Measured properties

| compound | cohesive energy [kJ/mol], experimental |
|---|---|
| Ba (atomisation enthalpy) | 180 |
| Bi (atomisation enthalpy at 298.15 K, 298.15 K) | 207 |
| Be (heat of sublimation) | 321 |
| Am (sublimation enthalpy) | 285 |
| SrO (atomization energy of the solid, per formula unit) | 1000 |
| Th (enthalpy of atomisation at 298 K, 298 K) | 566 |
| Sn (atomization enthalpy at 0 K, 0 K) | 301 |
| Pt (Fm-3m, fcc, enthalpy of atomisation at 298 K, 298.15 K) | 565 |
| Mg (standard enthalpy of atomisation, 298 K) | 148 |
| La (standard atomisation enthalpy at 298 K, 298 K) | 423 |
| Mg (atomisation enthalpy at 298 K from standard-state element, 298 K) | 147 |
| Ag (heat of atomisation) | 285 |
| Ti (enthalpy of atomization) | 470 |
| SnO | 833 |
| Ga (enthalpy of atomization at 298 K, 298 K) | 272 |
| Dy (0 K) | 293 |